Lutetium dicarbide has no bandgap: it is a metal. For VC0.5, the bandgap is zero. SiC (α) is known to have a bandgap of around 3.0 eV. Ditantalum carbide has a bandgap of 0 eV. It is a metal. What is the bandgap of C₈Cs? It has none, as it is a metal. Lanthanum dicarbide (LaC₂) is metallic, so its bandgap is 0 eV.